Ag (approximate value) by measurement -> thermal conductivity 430 W/(m K)